| composition | linear thermal expansion coefficient [10⁻⁶/K], experimental |
|---|---|
| Si3N4 (β, 1273 K) | 3.1 |
| W (linear term at 0 C of quadratic fit to measured length, 273 K) | 4.44 |
| Cu (Fm-3m, fcc, 273 to 373 K) | 17.1 |
| AlN (ceramic, commercial substrate ceramic) | 4.7 |
| Zr (β, mean value for the high-temperature beta phase) | 9.7 |
| Gd3Sc2Ga3O12 (Ia-3d, garnet, Cr and Nd co-doped) | 7.4 |
| B4C (298 to 2273 K) | 6.53 |
| In (I4/mmm, A6 (tetragonal), 273 to 373 K) | 30 |